Experimental results

[experimental] AgI (P63mc, β, wurtzite): static permittivity = 7
[experimental] CaF2: static permittivity = 6.63
[experimental] ZnSe (F-43m, zincblende, unclamped): static permittivity = 9.1
[experimental] Ba2ScSbO6 (tetragonal, at 1 MHz): static permittivity = 24.3